## Si3N4 (hexagonal, 294 to 1255 K)
Lab-measured results
linear thermal expansion coefficient: 2.52 10⁻⁶/K

## SiC (polycrystal, α, 293 K)
Lab-measured results
linear thermal expansion coefficient: 3.7 10⁻⁶/K

## Cu (100 K)
Lab-measured results
linear thermal expansion coefficient: 10.49 10⁻⁶/K

## TiC (ceramic, 273 to 1273 K)
Lab-measured results
linear thermal expansion coefficient: 8.5 10⁻⁶/K

## TiC (cubic)
Lab-measured results
linear thermal expansion coefficient: 7.95 10⁻⁶/K

## WSi2 (ceramic, mean up to 1000 C)
Lab-measured results
linear thermal expansion coefficient: 8.3 10⁻⁶/K

## Mg (polycrystal, randomly oriented, mean of several measurements, 273 to 773 K)
Lab-measured results
linear thermal expansion coefficient: 29 10⁻⁶/K

## Ni (100 K)
Lab-measured results
linear thermal expansion coefficient: 6.6 10⁻⁶/K

## PrGaO3 (GdFeO3 type, along c)
Lab-measured results
linear thermal expansion coefficient: 7 10⁻⁶/K

## TiO2 (Pbca, polycrystal, brookite)
Lab-measured results
linear thermal expansion coefficient: 11 10⁻⁶/K

## MgTiO3 (along a)
Lab-measured results
linear thermal expansion coefficient: 9.4 10⁻⁶/K

## TaC (293 to 1273 K)
Lab-measured results
linear thermal expansion coefficient: 6.64 10⁻⁶/K

## CaY4(SiO4)3O (apatite, along c, 298 to 1163 K)
Lab-measured results
linear thermal expansion coefficient: 7 10⁻⁶/K

## SiO2 (amorphous, fused quartz substrate, 298 K)
Lab-measured results
linear thermal expansion coefficient: 0.49 10⁻⁶/K

## Zn (polycrystal, 293 to 318 K)
Lab-measured results
linear thermal expansion coefficient: 29.2 10⁻⁶/K

## SiC (β, cubic)
Lab-measured results
linear thermal expansion coefficient: 6 10⁻⁶/K

## KMn0.9Ni0.1F3 (cubic, from smoothed lattice parameters, 296.5 K)
Lab-measured results
linear thermal expansion coefficient: 17.8 10⁻⁶/K

## I2 (orthorhombic, room temperature or 0-100 C mean)
Lab-measured results
linear thermal expansion coefficient: 83.7 10⁻⁶/K

## Co (273 to 373 K)
Lab-measured results
linear thermal expansion coefficient: 14.2 10⁻⁶/K

## Al2SiO5 (andalusite, along c, 298 to 1273 K)
Lab-measured results
linear thermal expansion coefficient: 2.38 10⁻⁶/K

## Fe (273 to 373 K)
Lab-measured results
linear thermal expansion coefficient: 11.16 10⁻⁶/K

## Cu (273 to 373 K)
Lab-measured results
linear thermal expansion coefficient: 17.18 10⁻⁶/K

## NaClO3 (376 K)
Lab-measured results
linear thermal expansion coefficient: 48.12 10⁻⁶/K

## U0.76Pu0.19Am0.03Np0.02O2 (ceramic, inert atmosphere, O/M not controlled, porous sintered sample, 373 to 1073 K)
Lab-measured results
linear thermal expansion coefficient: 10.91 10⁻⁶/K

## ZrSiO4 (zircon, nominal value of certified reference material, 293 K)
Lab-measured results
linear thermal expansion coefficient: 3 10⁻⁶/K

## Al2O3 (ceramic, 99.6% alumina)
Lab-measured results
linear thermal expansion coefficient: 6.3 10⁻⁶/K

## Ti (α, 293 to 923 K)
Lab-measured results
linear thermal expansion coefficient: 10.1 10⁻⁶/K

## MgSiO3 (mean, 298 to 1273 K)
Lab-measured results
linear thermal expansion coefficient: 10.8 10⁻⁶/K

## CaO (ceramic, mean up to the upper temperature)
Lab-measured results
linear thermal expansion coefficient: 15.3 10⁻⁶/K

## Cr3C2 (Pnma, D5_10)
Lab-measured results
linear thermal expansion coefficient: 10.3 10⁻⁶/K

## Ru (along a, 600 K)
Lab-measured results
linear thermal expansion coefficient: 6.8 10⁻⁶/K

## LiAlSiO4 (ceramic, β-eucryptite, sample Li5, 298 to 473 K)
Lab-measured results
linear thermal expansion coefficient: -4.64 10⁻⁶/K